Reported measurements

Task: give the experimental result for ReSi1.75 (P1, triclinic, indirect, optical measurements, 298 K).
Answer: band gap 0.13 eV

Task: give the experimental result for Cd3P2 (tetragonal, low (cryogenic) temperature).
Answer: band gap 0.55 eV

Task: give the experimental result for CdSe (hexagonal, 293 K).
Answer: band gap 1.75 eV

Q: What band gap has been measured for Cu2O (direct, dipole-forbidden)?
A: 2.17 eV.

Task: give the experimental result for CdS (film, approximate, polycrystalline n-type layer).
Answer: band gap 2.4 eV

Q: What band gap has been measured for In0.53Al0.19Ga0.28As?
A: 1.0 eV.

Q: What band gap has been measured for Ar (Fm-3m, fcc)?
A: 14.19 eV.

Task: give the experimental result for Ga0.8In0.2As (film, direct, epitaxial single crystal on (100) GaAs, n = 1e17 to 1e18 cm-3, electroreflectance, 300 K).
Answer: band gap 1.13 eV

Q: What band gap has been measured for BAs ((110) face, cubic, approximate, interior of cleaved surface, p-type, possible tip-induced band bending, scanning tunnelling spectroscopy)?
A: 2.1 eV.

Q: What band gap has been measured for Zn2GeO4 (R-3, willemite)?
A: 4.6 eV.

Q: What band gap has been measured for GaAs (F-43m, zincblende)?
A: 1.42 eV.

Q: What band gap has been measured for CuIn(Se0.75S0.25)2 (film)?
A: 1.12 eV.

Task: give the experimental result for GaSb.
Answer: band gap 0.81 eV

Q: What band gap has been measured for InP (direct, from fit to measured temperature dependence, 0 K)?
A: 1.42 eV.

Task: give the experimental result for AlSb (extrapolated to 0 K, Varshni fit, 0 K).
Answer: band gap 1.69 eV

Task: give the experimental result for GaN (300 K).
Answer: band gap 3.35 eV